By experiment, one obtains for K (293 K) a resistivity of 6.9 μΩ cm.